Values from experiment

formula & method & work function [eV] \\
\hline
Rh ((111) face, clean surface) & experiment & 5.4 \\
Al (approximate) & experiment & 4.2 \\